Experiments find that Si (second acceptor, (=/-), for divacancy) has a defect level below the conduction band of 0.23 eV. Experiments find that SiC (P63mc, 4H, acceptor, for Cr) has a defect level below the conduction band of 0.18 eV. Experiment gives Si0.95Ge0.05 (radiation-induced, n-type Sb-doped, for interstitial carbon) a defect level below the conduction band of 0.1 eV. Experiment gives Si (lowest acceptor level, for Au) a defect level below the conduction band of 0.54 eV. Experiment gives Si (ion-implanted impurity, for Cd) a defect level below the conduction band of 0.2 eV. Experiments find that Ge (donor, electron-irradiated, for self-interstitial) has a defect level below the conduction band of 0.04 eV. Experiment gives Si (electron trap, for Fe-P-H complex) a defect level below the conduction band of 0.15 eV. Experiment gives C (Fd-3m, diamond, donor, activation energy, for P) a defect level below the conduction band of 0.59 eV. Experiment gives Si (double acceptor, -/2- transition, for vacancy) a defect level below the conduction band of 0.11 eV. Experiment gives SiC (donor, approximate value, for N) a defect level below the conduction band of 0.07 eV. Experiments find that Si0.95Ge0.05 (film, -/-- transition, relaxed epilayer, n-type Sb-doped, apparent activation energy, for divacancy) has a defect level below the conduction band of 0.26 eV. Experiments find that GaAs (donor, on Ga site, for Si) has a defect level below the conduction band of 0.006 eV. Experiments find that Si ((+/-) occupancy level, negative-U centre, muonium not hydrogen, for muonium) has a defect level below the conduction band of 0.34 eV. Experiment gives CdTe (cubic, Fe2+ d level, substitutional on cation site, for Fe) a defect level below the conduction band of 1.4 eV. Experiments find that Si (doubly negative charge state (VV=), n-type epitaxial, ion-implanted, for divacancy) has a defect level below the conduction band of 0.21 eV. Experiment gives SiC (P63mc, film, 4H, Z1/Z2 level, carbon-vacancy related, epilayer, for C vacancy) a defect level below the conduction band of 0.66 eV. Experiment gives GaP (F-43m, zincblende, shallow donor, P site, for Te) a defect level below the conduction band of 0.093 eV. Experiments find that InP (film, electron trap, DLTS activation energy, undoped n-type MOCVD layer, for donor-Fe complex) has a defect level below the conduction band of 0.48 eV. Experiments find that Si (electron trap in n-type, DLTS activation energy, site not established, for Ir) has a defect level below the conduction band of 0.27 eV. Experiment gives Si (electron trap, n-type, after 1 MeV electron irradiation, for multivacancy) a defect level below the conduction band of 0.3 eV. Experiment gives SiC (P63mc, 4H, acceptor, deeper of two Ti levels, for Ti) a defect level below the conduction band of 0.17 eV. Experiment gives Si (donor (0/+), interstitial, for Ti) a defect level below the conduction band of 0.28 eV. Experiment gives ZrO2 (film, nanocrystalline, for O vacancy) a defect level below the conduction band of 1.4 eV. Experiment gives SiC (P63mc, 4H, acceptor, V4+/V3+, V1/V2 level, for V) a defect level below the conduction band of 0.9 eV. Experiments find that Si (A center, electron-irradiated n-type collector, for vacancy-oxygen complex) has a defect level below the conduction band of 0.19 eV. Experiments find that Si (donor, optical ionisation energy, for As) has a defect level below the conduction band of 0.053 eV. Experiments find that Ge (donor, charge transition uncertain, inferred from trapping at In probes, for self-interstitial) has a defect level below the conduction band of 0.04 eV. Experiment gives Si (metastable defect, for substitutional P-interstitial C pair) a defect level below the conduction band of 0.23 eV. Experiments find that Si (acceptor, -/0 transition, emission activation energy, for vacancy-oxygen pair) has a defect level below the conduction band of 0.17 eV. Experiments find that Si (acceptor, the divacancy level nearest midgap, for divacancy) has a defect level below the conduction band of 0.43 eV. Experiments find that C (diamond, donor, neutral N2 (A centre), for nitrogen pair) has a defect level below the conduction band of 3.7 eV. Experiments find that GaP (donor, for Sn) has a defect level below the conduction band of 0.065 eV.